Reported measurements

In the laboratory, CaCO3 (at 589 nm, hexagonal, along c, 298 K) shows a refractive index of 1.5.

According to lab measurements, ZnS (P63mc, at 632.8 nm, wurtzite, in the basal plane) has a refractive index of 2.4.